{"formula": "Zr0.6Al0.4O1.8 (powder, monoclinic, metastable solid solution, calcined 1200 C)", "source": "measured", "monoclinic angle β [°]": 98.9}